Reported measurements

By experiment, one obtains for FeTi (incongruent (peritectic)) a melting point of 1590 K.
Measurements on Cd (hex) yield a melting point of 594 K.